According to lab measurements, TbMo6S8 has a superconducting temperature of 1.5 K.
In the laboratory, PrMo6S8 (Chevrel (PbMo6S8 type)) shows a superconducting temperature of 4 K.
According to lab measurements, HgBa2Ca2Cu3O8 has a superconducting temperature of 128 K.
According to lab measurements, Ca(Fe0.937Co0.063)2As2 (from difference of zero-field and 9 T specific heat, broad transition) has a superconducting temperature of 14.1 K.
In the laboratory, Nb3Ge shows a superconducting temperature of 23.5 K.
According to lab measurements, Sn1.1Mo6Se7.5 (Chevrel phase) has a superconducting temperature of 4.2 K.
In the laboratory, Bi2Sr2CaCu2O8 (Bi2212, maximum reported) shows a superconducting temperature of 90 K.
According to lab measurements, Hg0.9Pb0.1Ba2CaCu2O6 (film, 1212, nominal cation ratio, oxygen content not determined, annealed at 760 C) has a superconducting temperature of 120 K.
According to lab measurements, Fe0.190Co0.190Ni0.200Rh0.212Ir0.208Zr2 (I4/mcm, CuAl2 type) has a superconducting temperature of 5.4 K.
According to lab measurements, C (polycrystal, diamond, heavily boron-doped, 5e21 B per cm3, zero resistance) has a superconducting temperature of 2.3 K.
In the laboratory, Nb0.37Ti0.63 (approximate; 47 wt% Ti) shows a superconducting temperature of 9 K.
In the laboratory, LiBi (α) shows a superconducting temperature of 2.47 K.